Reported measurements

Q: What Seebeck coefficient has been measured for SnSe (polycrystal, 1.5e+17 carriers per cm³, n-type, 2% Sb-doped, sintered nanostructured, 300 K)?
A: -377 μV/K.

Q: What Seebeck coefficient has been measured for Cu0.99004Pt0.00996 (273 K)?
A: -0.8 μV/K.

Task: give the experimental result for Mn (older Pb reference scale, 80 K).
Answer: Seebeck coefficient 6 μV/K

Q: What Seebeck coefficient has been measured for GaAs0.22Sb0.78 (1e+20 carriers per cm³, p-type, melt grown, 300 K)?
A: 74 μV/K.

Task: give the experimental result for Tl.
Answer: Seebeck coefficient 0.4 μV/K

Q: What Seebeck coefficient has been measured for Tm (1000 K)?
A: 2.2 μV/K.

Task: give the experimental result for Ga0.5In0.5Sb (polycrystal, 3.1e+17 carriers per cm³, Te-doped, 300 K).
Answer: Seebeck coefficient -183 μV/K

Q: What Seebeck coefficient has been measured for Ag (273 K)?
A: 1.2 μV/K.

Task: give the experimental result for Ru (older Pb reference scale, 80 K).
Answer: Seebeck coefficient 0.2 μV/K

Task: give the experimental result for CrB.
Answer: Seebeck coefficient -0.94 μV/K

Task: give the experimental result for TlMnSe2 (p-type, metallic conductivity, 300 K).
Answer: Seebeck coefficient 200 μV/K

Q: What Seebeck coefficient has been measured for Bi8.9Sb30.2Te60.9 (film, 3.8e+19 carriers per cm³, annealed at 300 °C, composition as deposited)?
A: 191 μV/K.

Q: What Seebeck coefficient has been measured for Nb2N?
A: -4.6 μV/K.

Task: give the experimental result for NdBa1.7La0.3Cu3O7 (oxygen content 7-delta, delta unspecified; 0.088 holes per Cu, 290 K).
Answer: Seebeck coefficient 35 μV/K

Task: give the experimental result for Zn (P63/mmc, hcp, along c).
Answer: Seebeck coefficient 0.4 μV/K

Q: What Seebeck coefficient has been measured for SnSe (p-type, doped with 1.5% Na, hole density 4e19 per cm3 measured at 300 K, along b, 773 K)?
A: 300 μV/K.

Task: give the experimental result for Dy (500 K).
Answer: Seebeck coefficient 0.9 μV/K

Task: give the experimental result for ZrN (298 K).
Answer: Seebeck coefficient -4.8 μV/K

Q: What Seebeck coefficient has been measured for Tl?
A: 0.8 μV/K.

Task: give the experimental result for Co2TiSi (300 K).
Answer: Seebeck coefficient -27 μV/K

Q: What Seebeck coefficient has been measured for K8Ge44 (polycrystal, type I clathrate, just above room temperature, n-type poor metal, hot-pressed pellet 83% dense)?
A: -80 μV/K.

Task: give the experimental result for PtSb2 (Pa-3, pyrite, Te doped, net donor density about 1e17 cm-3, compensation about 0.8, 100 K).
Answer: Seebeck coefficient 0 μV/K